Values from experiment

When Ba2Fe(CN)6(H2O)6 (298 K) is measured, the formation enthalpy is -567 kcal/mol. When BaS2O8(H2O)4 (298 K) is measured, the formation enthalpy is -738.4 kcal/mol. When La3H8 (298 K) is measured, the formation enthalpy is -160 kcal/mol. Researchers measured AuCl (298 K) and found that its formation enthalpy is -8.6 kcal/mol.